The conduction band of YH3 lies about 2.45 eV above its valence band.

Pb3Y has no band gap: it is a metal.